Values from experiment

- KPr(SO4)2 (P-1): density (lab-measured) 3.81 g/cm³
- SiC (alpha, whisker): density (lab-measured) 3.15 g/cm³